Experimental results

Experiment gives ZnF2 (P42/mnm, rutile, Hill average from single-crystal elastic constants, 296 K) a shear modulus of 39.37 GPa.
Experiments find that Mg2Al14O23 (Fd-3m, spinel, Hill average from single-crystal constants, 298 K) has a shear modulus of 116.42 GPa.
Experiment gives SmS (Fm-3m, polycrystal, NaCl type) a shear modulus of 36.5 GPa.
Experiments find that Zn (polycrystal, 293 K) has a shear modulus of 37.2 GPa.
Experiments find that BeO (ceramic, extrapolated to zero porosity, 298 K) has a shear modulus of 161 GPa.
Experiments find that Au (along [100]) has a shear modulus of 40.2 GPa.
Experiments find that Ni (Fm-3m, fcc, 298 K) has a shear modulus of 86 GPa.
Experiment gives Ti (polycrystal, commercially pure, annealed sheet) a shear modulus of 44.8 GPa.
Experiment gives Pt a shear modulus of 55.2 GPa.
Experiment gives Yb2O3 (cubic) a shear modulus of 76 GPa.
Experiments find that Ho (isotropic aggregate, extrapolated to 0 K, averaged literature data, 0 K) has a shear modulus of 27.85 GPa.
Experiments find that Zn has a shear modulus of 37.46 GPa.